Experiment gives Nb (polycrystal, from Rb+/Br- ion ratio with RbBr beam, 1928 K) a work function of 3.86 eV.
Experiments find that Ru has a work function of 4.8 eV.
Experiment gives NbB2 (298 K) a work function of 4.07 eV.
Experiments find that MgO (film, 8-atomic-layer film on Mo(001)) has a work function of 3.2 eV.
Experiment gives Pt a work function of 5.13 eV.
Experiment gives Al a work function of 3.9 eV.
Experiments find that Ag has a work function of 4.49 eV.
Experiments find that CuSbS2 (thermally treated, after in vacuo surface cleaning, residual Na and oxide) has a work function of 4.73 eV.
Experiment gives K a work function of 2.25 eV.
Experiment gives Sr (polycrystal) a work function of 2.35 eV.
Experiments find that Ru has a work function of 4.52 eV.
Experiments find that Ge ((111) face, p-type) has a work function of 4.8 eV.
Experiment gives Sc a work function of 3.6 eV.
Experiment gives Gd (P63/mmc, hcp) a work function of 3.1 eV.
Experiment gives LaB6 ((100) face, Richardson work function) a work function of 2.47 eV.
Experiments find that Ag (outgassed surface, 1198 K) has a work function of 4.08 eV.
Experiments find that InP has a work function of 4.8 eV.
Experiment gives Bi (293 K) a work function of 4.47 eV.
Experiment gives Mo (1600 K) a work function of 4.25 eV.
Experiments find that W ((122) face) has a work function of 4.3 eV.
Experiments find that Ga (orthorhombic) has a work function of 4.2 eV.
Experiments find that Al ((110) face, fcc) has a work function of 4.06 eV.
Experiments find that TaC (298 K) has a work function of 3.93 eV.
Experiments find that Mo (Richardson constant b) has a work function of 4.4035 eV.
Experiments find that Pd (polycrystal) has a work function of 4.97 eV.
Experiment gives Sr a work function of 2.3 eV.
Experiments find that Mn has a work function of 3.89 eV.
Experiment gives ZnO ((000-1) face, field evaporated surface) a work function of 4.85 eV.
Experiments find that Zn has a work function of 4.34 eV.
Experiment gives CrB a work function of 3 eV.
Experiment gives Sn (W0 in W = W0 + alpha T, extrapolated to 0 K) a work function of 4.4 eV.
Experiment gives Na a work function of 2.75 eV.